Measured properties

- LiBr (relative to gaseous bromine, 298 K): formation enthalpy (measured) -87.1 kcal/mol
- NaAlSi3O8 (high albite): formation enthalpy (measured) -940.1 kcal/mol
- Ta2C (298 K): formation enthalpy (measured) -51 kcal/mol
- NH4NO2 (solid): formation enthalpy (measured) -65 kcal/mol
- RbOH(H2O)2 (298 K): formation enthalpy (measured) -251.73 kcal/mol
- K2SnCl6: formation enthalpy (measured) -362.9 kcal/mol
- SO3 (asbestos-like, stable): formation enthalpy (measured) -106 kcal/mol
- CaSO4 (soluble form α, 298 K): formation enthalpy (measured) -336.58 kcal/mol
- PbS2O3 (298 K): formation enthalpy (measured) -161.1 kcal/mol
- NiP2 (298 K): formation enthalpy (measured) -40 kcal/mol
- Li2B4O7 (298 K): formation enthalpy (measured) -804 kcal/mol
- MnSeO3(H2O)2 (298 K): formation enthalpy (measured) -306.9 kcal/mol
- SmTl3 (Pm-3m, AuCu3 type, 298 K): formation enthalpy (measured) -37.91 kcal/mol
- HgI2 (yellow, 298 K): formation enthalpy (measured) -24.55 kcal/mol
- ZrSiO4 (tetragonal, 298 K): formation enthalpy (measured) -486.4 kcal/mol
- KBrO3: formation enthalpy (measured) -84.06 kcal/mol
- CsI (298 K): formation enthalpy (measured) -83.6 kcal/mol
- ZnSO4 (zinkosite, 298 K): formation enthalpy (measured) -234.5 kcal/mol
- HfCl3 (298 K): formation enthalpy (measured) -195 kcal/mol
- CuSO4 (chalcocyanite): formation enthalpy (measured) -184.36 kcal/mol
- Mg3N2 (298 K): formation enthalpy (measured) -115.2 kcal/mol
- NH4I (NaCl type, 298 K): formation enthalpy (measured) -48.1 kcal/mol
- Hg2Cl2 (calomel, 298 K): formation enthalpy (measured) -63.4 kcal/mol
- PuCl3 (298 K): formation enthalpy (measured) -230 kcal/mol